Laboratory data

In the laboratory, Au (Fm-3m, fcc, 293 K) shows a shear modulus of 27.6 GPa.
In the laboratory, Ca6Al2(SO4)3(OH)12(H2O)26 (ettringite) shows a shear modulus of 9.5 GPa.
According to lab measurements, KAl3Si3O10(OH)2 (muscovite, isotropic aggregate, 298 K) has a shear modulus of 35.3 GPa.
According to lab measurements, MgO (298 K) has a shear modulus of 132 GPa.
According to lab measurements, Ce has a shear modulus of 12.3 GPa.
In the laboratory, Cu (single-crystal modulus for specimen axis along the given direction, along [100]) shows a shear modulus of 75.51 GPa.
In the laboratory, SiO2 (amorphous, fused silica fibre) shows a shear modulus of 31.5 GPa.
In the laboratory, KCl (Fm-3m, rock salt, Hill average of single-crystal elastic constants, 297 K) shows a shear modulus of 9.47 GPa.